{"formula": "MgGa2O4 (Fd-3m, at 633 nm, spinel, Ni-doped, 0.143 at.%)", "source": "measured", "refractive index": 1.88}
{"formula": "Ca(UO2)3(CO3)4(H2O)3 (at 589 nm, fontanite, greatest principal value)", "source": "measured", "refractive index": 1.71}
{"formula": "SiO2 (at 2053.1 nm, hexagonal, along c, 291 K)", "source": "measured", "refractive index": 1.5282}
{"formula": "Na2SO4 (at 589 nm, thenardite, middle principal value, 298 K)", "source": "measured", "refractive index": 1.474}
{"formula": "ZnSe (below the gap)", "source": "measured", "refractive index": 2.43}
{"formula": "KFe3(SO4)2(OH)6 (at 589 nm, jarosite, along extraordinary)", "source": "measured", "refractive index": 1.715}
{"formula": "LiAl5O8 (Fd-3m, at 589 nm, ζ (cubic))", "source": "measured", "refractive index": 1.735}
{"formula": "Na2SO3 (least principal value)", "source": "measured", "refractive index": 1.515}
{"formula": "Al2O3 (R-3c, sapphire, single value for birefringent gem)", "source": "measured", "refractive index": 1.77}
{"formula": "CsI (Tl-doped scintillator)", "source": "measured", "refractive index": 1.79}
{"formula": "BaHAsO4(H2O) (at 589 nm, single index listed)", "source": "measured", "refractive index": 1.635}
{"formula": "PbS (film, evaporated, infrared, beyond absorption edge at 3.0 um)", "source": "measured", "refractive index": 4.2}
{"formula": "K2Si2O5 (at 589 nm, orthorhombic, greatest principal value)", "source": "measured", "refractive index": 1.513}
{"formula": "SiC", "source": "measured", "refractive index": 2.61}
{"formula": "TeO2 (at 632.8 nm, paratellurite, along c, 298 K)", "source": "measured", "refractive index": 2.4112}
{"formula": "CaHAsO4 (at 589 nm, weilite, least principal value)", "source": "measured", "refractive index": 1.664}